compound	density (experimental) [g/cm³]
GaSbO4 (powder, tetragonal, experimental density)	6.5
Mo2C	9
Cu0.787Ni0.213	9
CaSiO3 (wollastonite)	2.9
SrSe	4.5
Na8Si46 (Pm-3n, powder, type I clathrate)	2.3
CaMn(CO3)2 (R-3, kutnahorite)	3.1
Al (specific gravity, 293 K)	2.7
K6HgSe4 (hexagonal, X-ray density)	3.4
Ca5As3 (P63/mcm, Mn5Si3 type, X-ray density)	3.4
CaSnSi3O9(H2O)2 (stokesite)	3.2
GeTe (rhombohedral, low-temperature)	6.3
TiB2 (P6/mmm, AlB2 type (C32), 288 K)	4.4
Pb0.98La0.02(Zr0.65Ti0.35)0.995O3 (ceramic)	8
KAlSi3O8 (sanidine, 293 K)	2.6
KIrO3 (Pn-3, KSbO3 type)	6.5
Ti (polycrystal, specific gravity, 298 K)	4.5
KInSnS4 (hexagonal)	3.2
CaS (296.75 K)	2.6
Sb (polycrystal, vacuum-distilled, 293 K)	6.6
NH4MgAsO4(H2O)6 (288 to 298 K)	1.9
Na2Se (298 K)	2.6
Be (293 K)	1.9
YbF3	8.2